Laboratory data

[experimental] DyBa2Cu3O6.54 (powder): superconducting temperature = 50 K
[experimental] TiN (Fm-3m, powder, B1): superconducting temperature = 5 K
[experimental] In (polycrystal, transition midpoint, EPT-76 scale): superconducting temperature = 3.4145 K
[experimental] NbRh (rhomb.): superconducting temperature = 3.07 K
[experimental] Nb3Ge (Pm-3n, film, A15, highest value in films): superconducting temperature = 23 K
[experimental] La1.7Sr0.3Ca0.9Y0.1Cu2O6 (I4/mmm, ceramic, 326 structure, tetragonal, onset, nominal composition, O2-HIP annealed): superconducting temperature = 52 K
[experimental] Zr0.75Rh0.25 (amorphous, as-prepared, not annealed): superconducting temperature = 4.3 K
[experimental] ErMo6Se8 (hR15): superconducting temperature = 6.2 K
[experimental] La1.8Sr0.2CuO4: superconducting temperature = 27 K
[experimental] Cu0.32WO3 (hexagonal tungsten bronze, onset): superconducting temperature = 1.12 K
[experimental] Cd43Sb57 (γ, simple hexagonal, quenched high-pressure phase, at 1 atm): superconducting temperature = 4.9 K
[experimental] YBa2Cu3O7 (Y123, orthorhombic, maximum Tc of the compound): superconducting temperature = 92 K
[experimental] Nd1.85Ce0.15CuO4 (slightly oxygen-deficient): superconducting temperature = 18 K
[experimental] Hg0.15Pb0.85: superconducting temperature = 6.75 K
[experimental] Sn0.5Eu0.5Mo6S8 (Chevrel phase): superconducting temperature = 13 K
[experimental] Bi2Sr2CaCu2O8 (Bi-2212, approximate, nominal oxygen content): superconducting temperature = 90 K